Laboratory data

CaSO4(H2O)2 (gypsum, microhardness) | lab-measured | Vickers hardness 0.36 GPa
Ir (99.93% pure, vacuum annealed 1.5 h at 2273 K, 293 K) | lab-measured | Vickers hardness 1.76 GPa
CaB6 | lab-measured | Vickers hardness 27 GPa
Al2O3 | lab-measured | Vickers hardness 23 GPa
KNO3 | lab-measured | Vickers hardness 0.265 GPa
LaB6 (flux-grown, load 980 mN) | lab-measured | Vickers hardness 25.69 GPa
Ir | lab-measured | Vickers hardness 1.76 GPa
Ge ((111) face, 50 g load) | lab-measured | Vickers hardness 9.2 GPa
Si3N4 (ceramic, HIPed with MgO additive, 10 kgf load) | lab-measured | Vickers hardness 17 GPa
Al2O3 (ceramic, purity >99.9%, HV500 load, 298 K) | lab-measured | Vickers hardness 19.3 GPa
C (Fd-3m, (001) face, diamond, synthetic, 20 ppm nitrogen, indenter diagonals along <100>, along [100]) | lab-measured | Vickers hardness 106 GPa
SiO2 (amorphous, fused silica) | lab-measured | Vickers hardness 6.229 GPa
Al2O3 | lab-measured | Vickers hardness 22 GPa
Co | lab-measured | Vickers hardness 1.4 GPa
Si3N4 (ceramic, β, HPHT-sintered bulk, load 0.3-2 N, nearly load independent) | lab-measured | Vickers hardness 20 GPa
Ca | lab-measured | Vickers hardness 0.13 GPa